Ca5Al6O14 by measurement -> unit cell a = 11.25 Å, b = 10.97 Å, c = 10.29 Å
Lu5Ir4Si10 (P4/mbm, Sc5Co4Si10 type) by measurement -> unit cell a = 12.47 Å, c = 4.17 Å
SiC (P63mc, hexagonal, Mod. III) by measurement -> unit cell a = 3.1 Å, c = 10.09 Å
CoK6Se4 (P63mc, Na6ZnO4 type) by measurement -> unit cell a = 10.19 Å, c = 7.89 Å
Cs0.4Mg0.4Co1.6F6 (hexagonal tungsten bronze) by measurement -> unit cell a = 7.33 Å, c = 7.52 Å
BaFeO3 (R-3c, trigonal) by measurement -> unit cell a = 5.69 Å, c = 28.01 Å
CrSe (P63/mmc, NiAs type) by measurement -> unit cell a = 3.69 Å, c = 6.03 Å
Cu0.1Mg0.9TiO3 (R-3, powder, ilmenite) by measurement -> unit cell a = 5.05 Å, c = 13.9 Å
CdTe (P63mc, wurtzite) by measurement -> unit cell a = 4.58 Å, c = 7.5 Å
WSi2 (P6222, hexagonal C40, metastable phase) by measurement -> unit cell a = 4.61 Å, c = 6.42 Å
La0.57Co4Sb10.1Ge2.38 (Im-3, powder, filled skutterudite) by measurement -> unit cell a = 8.95 Å
La2LiSbO6 (powder, monoclinic perovskite) by measurement -> unit cell b = 5.72 Å, c = 7.96 Å
CsBr (Pm-3m, CsCl type (B2), 298 K) by measurement -> unit cell a = 4.29 Å
V3Si (Pm-3n, Cr3Si type) by measurement -> unit cell a = 4.72 Å
CaMgSiO4 (monticellite) by measurement -> unit cell a = 6.38 Å, b = 4.83 Å, c = 11.1 Å
YBa2Cu3O7 (film, 100 nm film on SrTiO3) by measurement -> unit cell c = 11.69 Å